Measured properties

According to lab measurements, TiN (film, approximate value, bottom electrode film) has a work function of 4.5 eV. In the laboratory, Pt (typical value) shows a work function of 5.7 eV. According to lab measurements, Ru (hexagonal) has a work function of 4.6 eV. In the laboratory, Mo ((111) face, bcc) shows a work function of 4.67 eV. In the laboratory, Sn (white tin (β)) shows a work function of 4.38 eV. According to lab measurements, Ag (zero-temperature intercept of linear fit in T) has a work function of 4.31 eV. In the laboratory, Mo ((111) face, relative to emitter average) shows a work function of 4.19 eV. According to lab measurements, Pr2O3 (thermionic) has a work function of 2.8 eV.